What is the band gap of NbPRh? It has none, as it is a metal. What is the band gap of Y₂Rh₃Sn₅? It has none, as it is a metal.